{"formula": "C (Fd-3m, diamond, 298 K)", "source": "experimental", "hole mobility [cm²/(V s)]": 2000}
{"formula": "RhSb3 (Im-3, 3.5e+18 carriers per cm³, skutterudite, p-type, 298 K)", "source": "experimental", "hole mobility [cm²/(V s)]": 8000}
{"formula": "CdTe (film, 2e+14 carriers per cm³, p-type, co-sputtered film, Hall)", "source": "experimental", "hole mobility [cm²/(V s)]": 50.1}
{"formula": "Si (B-implanted layer, B concentration 1e20 cm-3, drift)", "source": "experimental", "hole mobility [cm²/(V s)]": 47.7}
{"formula": "C (Fd-3m, diamond, boron-implanted layer in homoepitaxial CVD diamond, highest value, 300 K)", "source": "experimental", "hole mobility [cm²/(V s)]": 1150}
{"formula": "AlN (P63mc, wurtzite, doped, substantial uncertainty, 290 K)", "source": "experimental", "hole mobility [cm²/(V s)]": 14}
{"formula": "InAs (bulk)", "source": "experimental", "hole mobility [cm²/(V s)]": 500}
{"formula": "AlSb (F-43m, 3e+16 carriers per cm³, zincblende, p-type, 77 K)", "source": "experimental", "hole mobility [cm²/(V s)]": 2035}
{"formula": "C (Fd-3m, diamond, undoped bulk)", "source": "experimental", "hole mobility [cm²/(V s)]": 1600}
{"formula": "Bi0.875Ba0.125CuSeO (polycrystal, textured, two hot-forging steps, approximate)", "source": "experimental", "hole mobility [cm²/(V s)]": 3.7}
{"formula": "InAs (pure material, approximate guide value, 300 K)", "source": "experimental", "hole mobility [cm²/(V s)]": 460}
{"formula": "GaAs (2.8e+18 carriers per cm³, p-type, Zn-doped, before irradiation)", "source": "experimental", "hole mobility [cm²/(V s)]": 117}
{"formula": "Ge (film, maximum achieved, sputter epitaxy film, Hall)", "source": "experimental", "hole mobility [cm²/(V s)]": 1180}
{"formula": "CuSbS2 (p-type, natural crystal, 295 K)", "source": "experimental", "hole mobility [cm²/(V s)]": 1.2}
{"formula": "ZnO (film, 4e+17 carriers per cm³, Ga-N co-doped p-type, polycrystalline sol-gel film, as-deposited, Hall)", "source": "experimental", "hole mobility [cm²/(V s)]": 3.1}
{"formula": "AlN (P63mc, wurtzite, blue p-type crystals, 290 K)", "source": "experimental", "hole mobility [cm²/(V s)]": 14}
{"formula": "CuFeO2 (film, p-type sol-gel film, annealed at 700 C)", "source": "experimental", "hole mobility [cm²/(V s)]": 0.7}
{"formula": "ZnSb (300 K)", "source": "experimental", "hole mobility [cm²/(V s)]": 150}
{"formula": "Si (undoped, 298 K)", "source": "experimental", "hole mobility [cm²/(V s)]": 480}
{"formula": "C (Fd-3m, film, diamond, boron-doped, homoepitaxial PECVD, Hall, 290 K)", "source": "experimental", "hole mobility [cm²/(V s)]": 1860}
{"formula": "Fe3O4 (approximate, 298 K)", "source": "experimental", "hole mobility [cm²/(V s)]": 0.1}
{"formula": "PtSb2 (2.1e+18 carriers per cm³, p-type, Te doped, Hall, 77 K)", "source": "experimental", "hole mobility [cm²/(V s)]": 860}
{"formula": "InSb (earlier literature value, 298 K)", "source": "experimental", "hole mobility [cm²/(V s)]": 750}
{"formula": "Ru0.5Pd0.5Sb3 (1.8e+20 carriers per cm³, skutterudite, 298 K)", "source": "experimental", "hole mobility [cm²/(V s)]": 74}